Reported measurements

- Mo5.25Ta0.75Te8: unit cell (measured) a = 10.21 Å, c = 11.7 Å
- TlF (orthorhombic): unit cell (measured) a = 5.18 Å, b = 5.49 Å, c = 6.1 Å